{"formula": "BaMg2Bi2 (P-3m1, Al2CaSi2 type)", "source": "experimental", "density [g/cm³]": 6}
{"formula": "Na0.4Sr0.3Zr2(PO4)3 (R-3, ceramic, X-ray density)", "source": "experimental", "density [g/cm³]": 3.3}
{"formula": "MnSe", "source": "experimental", "density [g/cm³]": 5.5}
{"formula": "PtAl", "source": "experimental", "density [g/cm³]": 13}
{"formula": "Al2O3 (Fd-3m, γ, cubic defect spinel)", "source": "experimental", "density [g/cm³]": 3.6}
{"formula": "LiOH(H2O)", "source": "experimental", "density [g/cm³]": 1.5}
{"formula": "CaCl2 (hydrophilite)", "source": "experimental", "density [g/cm³]": 2.1}
{"formula": "FeCl2(H2O)4", "source": "experimental", "density [g/cm³]": 1.9}
{"formula": "Er", "source": "experimental", "density [g/cm³]": 9.1}
{"formula": "NaAlSiO4 (nepheline, 294 K)", "source": "experimental", "density [g/cm³]": 2.6}
{"formula": "MgO (1800 K)", "source": "experimental", "density [g/cm³]": 3.4}
{"formula": "As2S3 (orpiment, 298 K)", "source": "experimental", "density [g/cm³]": 3.4}
{"formula": "LiAlH4 (relative density)", "source": "experimental", "density [g/cm³]": 0.92}
{"formula": "MnO2 (P42/mnm, pyrolusite, natural mineral, typical average)", "source": "experimental", "density [g/cm³]": 5.1}
{"formula": "KNa3Al4Si4O16 (P63, nepheline, from cell volume)", "source": "experimental", "density [g/cm³]": 2.7}
{"formula": "Ag1.55Cu0.45S (cubic, form II, 389 K)", "source": "experimental", "density [g/cm³]": 6.7}
{"formula": "ZrB2", "source": "experimental", "density [g/cm³]": 6.1}
{"formula": "SnF2 (monoclinic, 293 K)", "source": "experimental", "density [g/cm³]": 4.9}
{"formula": "Nb3Sb (Pm-3n, β-W)", "source": "experimental", "density [g/cm³]": 8.8}
{"formula": "Mg2Si (300 K)", "source": "experimental", "density [g/cm³]": 2}
{"formula": "CuCe3SiS7 (hexagonal, X-ray density from lattice parameters)", "source": "experimental", "density [g/cm³]": 4.7}
{"formula": "GeS (Pnma, orthorhombic, calculated from X-ray cell)", "source": "experimental", "density [g/cm³]": 4.2}
{"formula": "PrBr3 (hexagonal, 298 K)", "source": "experimental", "density [g/cm³]": 5.3}
{"formula": "CuCl (F-43m, zincblende, 298 K)", "source": "experimental", "density [g/cm³]": 4.1}